Reported measurements

ZnEuGeS4 (orthorhombic, calculated from X-ray cell) by measurement -> density 4.305 g/cm³
W0.75Re0.25 (annealed, 296 K) by measurement -> density 19.7 g/cm³
AgMg (beta', 77 K) by measurement -> density 6.111 g/cm³
BaFe18O27 (W-type, X-ray density) by measurement -> density 5.31 g/cm³
La (hexagonal, 293 K) by measurement -> density 6.17 g/cm³
SiC (P63mc, 4H, 298 K) by measurement -> density 3.22 g/cm³
Cl2 (solid, solid at melting point, 172.17 K) by measurement -> density 2.038 g/cm³
K2ZrSi3O9 (P63/m, wadeite) by measurement -> density 3.15 g/cm³
BaCl2 (297 K) by measurement -> density 3.856 g/cm³
PdBr2 (monoclinic, 289 K) by measurement -> density 5.173 g/cm³
Si (crystalline, 298 K) by measurement -> density 2.33 g/cm³
CdMoTeO6 (tetragonal, directly measured density) by measurement -> density 5.59 g/cm³
ZnSe by measurement -> density 5.263 g/cm³
Pb5Si4O8(OH)10 (plumbotsumite, orthorhombic) by measurement -> density 5.6 g/cm³
Ti (99.9% purity) by measurement -> density 4.507 g/cm³
CsO2 (tetragonal) by measurement -> density 3.8 g/cm³
Pb2P2Se6 (P21/c, monoclinic) by measurement -> density 6.13 g/cm³
BaCl2(H2O)2 (monoclinic, 297 K) by measurement -> density 3.097 g/cm³
TlHgAsS3 (P21/c, christite) by measurement -> density 6.37 g/cm³
Bi (metallic allotrope) by measurement -> density 9.81 g/cm³
O2 (solid, solid at melting point, 54.36 K) by measurement -> density 1.359 g/cm³
Na2Ti2Si2O9 (lorenzenite) by measurement -> density 3.43 g/cm³
K (bcc, 293 K) by measurement -> density 0.862 g/cm³
NbBr5 by measurement -> density 4.44 g/cm³
NiSi by measurement -> density 5.92 g/cm³
RuAl (Pm-3m, CsCl type (B2), theoretical density) by measurement -> density 7.87 g/cm³
Li3AlAs2 (Ibca, orthorhombic CaF2 superstructure) by measurement -> density 2.99 g/cm³
Na3AlF6 (P21/c, cryolite) by measurement -> density 2.96 g/cm³
MgCO3 (magnesite, calculated X-ray density) by measurement -> density 3.009 g/cm³
Be (filament) by measurement -> density 1.855 g/cm³
RbCl (Fm-3m, NaCl type) by measurement -> density 2.76 g/cm³
La2GeSe5 by measurement -> density 5.82 g/cm³